Measured properties

- PbMoO4 (at 589 nm, wulfenite, single listed value): refractive index (experimental) 2.4
- WSe2 (2H, at the A1 exciton peak, approximate, in the basal plane, 117 K): refractive index (experimental) 6.9